Experiments find that RbF has a band gap of 10.4 eV. Experiments find that GeSe (indirect) has a band gap of 1.08 eV. Experiments find that Er2Ti2S2O5 (layered perovskite) has a band gap of 1.94 eV. Experiment gives ZnO (approximate) a band gap of 3.2 eV. Experiments find that PbSe (direct) has a band gap of 0.28 eV. Experiment gives GaN (0 K) a band gap of 3.51 eV. Experiment gives InAs (direct, 4 K) a band gap of 0.42 eV. Experiments find that In2S3 (film, β, spray-deposited) has a band gap of 2.64 eV. Experiment gives CsCdTbSe3 ((001) face) a band gap of 2.6 eV. Experiments find that Xe (solid, Wannier exciton series limit, exciton absorption spectra) has a band gap of 9.28 eV. Experiments find that Ca2Si (film, thin layer on Mg2Si template on Si(111), temperature-dependent Hall) has a band gap of 1.02 eV. Experiments find that GaAs (direct, extrapolated to 0 K, Varshni fit, 0 K) has a band gap of 1.52 eV.